Reported measurements

## Ni (cubic)
Experimental results
elastic constant C44: 124 GPa

## C (graphite, HOPG, lowered by mobile dislocations)
Experimental results
elastic constant C44: 0.21 GPa

## W (bcc)
Experimental results
elastic constant C44: 151 GPa

## KAl3Si3O10(OH)2 (muscovite, 298 K)
Experimental results
elastic constant C44: 16 GPa

## V (cubic, 300 K)
Experimental results
elastic constant C44: 43 GPa

## KBr (Fm-3m, NaCl type)
Experimental results
elastic constant C44: 5 GPa

## Ba3B6O12 (β, 298 K)
Experimental results
elastic constant C44: 7.8 GPa

## GaAs (F-43m, zincblende)
Experimental results
elastic constant C44: 60 GPa